PI3 (hexagonal) by measurement -> density 4.18 g/cm³
TiSi2 (ε) by measurement -> density 4.12 g/cm³
Mo2C (hcp) by measurement -> density 8.9 g/cm³
FeO (Fm-3m, wüstite, rock-salt) by measurement -> density 5.5 g/cm³
(NH4)2Mn(SO4)2(H2O)6 (monoclinic, 291 K) by measurement -> density 1.837 g/cm³
AgGaGe5S12 (orthorhombic, calculated from X-ray cell) by measurement -> density 3.3373 g/cm³
C (P63/mmc, graphite, 293 K) by measurement -> density 2.266 g/cm³
Bi0.95Ho0.05FeO3 (ceramic, X-ray density, nominal composition, minor impurity phases present) by measurement -> density 8.37 g/cm³
Al(OH)3 (P21/c, hydrargillite (gibbsite)) by measurement -> density 2.36 g/cm³
Cu (full (theoretical) density) by measurement -> density 8.96 g/cm³
LuF3 (Pnma) by measurement -> density 8.3 g/cm³
ZrC (298 K) by measurement -> density 6.8 g/cm³
NaCl (rock salt) by measurement -> density 2.143 g/cm³
Ba2Cu2Fe12O22 (Y-type hexaferrite) by measurement -> density 5.45 g/cm³
Pb5(VO4)3Cl (vanadinite, specific gravity of mineral) by measurement -> density 6.9 g/cm³
Ca2B6O11(H2O)7 (meyerhofferite, specific gravity of mineral) by measurement -> density 2.12 g/cm³
KCeSiS4 (monoclinic, from X-ray cell) by measurement -> density 3.176 g/cm³
NbBr5 (orthorhombic) by measurement -> density 4.36 g/cm³
Cu9S5 (digenite) by measurement -> density 5.706 g/cm³
Be (P63/mmc, hcp, 1523 K) by measurement -> density 1.721 g/cm³
Ca8Al4(Al4Si5)O12(OH)36(H2O)10 (P21/m, vertumnite) by measurement -> density 2.15 g/cm³
ZrCoH3 by measurement -> density 6.5 g/cm³
Cu2S (chalcocite, monoclinic, specific gravity) by measurement -> density 5.78 g/cm³
PrBr3 by measurement -> density 5.28 g/cm³
BaSiO3 by measurement -> density 4.4 g/cm³
(NH4)2CrO4 (printed as specific gravity) by measurement -> density 1.89 g/cm³
Ir2Si by measurement -> density 17.066 g/cm³
CeP by measurement -> density 5.506 g/cm³
Fe2S3 by measurement -> density 4.246 g/cm³
Cu0.518Zn0.482 (298 K) by measurement -> density 8.304 g/cm³
PbCl2 (298 K) by measurement -> density 5.8 g/cm³
BaUO3 (Pm-3m, cubic perovskite) by measurement -> density 8.25 g/cm³